Reported measurements

compound	formation enthalpy (experimental) [kJ/mol]
CdGa2O4 (298 K)	-1355